Researchers measured Dy (hcp, 293 K) and found that its heat capacity is 27.9 J/(mol K).
Researchers measured Gd (273 K) and found that its heat capacity is 47.2 J/(mol K).
When CuF2 (298 K) is measured, the heat capacity is 65.6 J/(mol K).
When Ba3N2 (298.15 K) is measured, the heat capacity is 117.2 J/(mol K).
When MgCl2 (chlormagnesite, 298 K) is measured, the heat capacity is 71.04 J/(mol K).
Researchers measured UN (Fm-3m, rock salt) and found that its heat capacity is 47.4 J/(mol K).
When In (mean over 0-100 C, 273 to 373 K) is measured, the heat capacity is 27.6 J/(mol K).
Researchers measured TaC0.81 (disordered carbon vacancies, 298.16 K) and found that its heat capacity is 33.75 J/(mol K).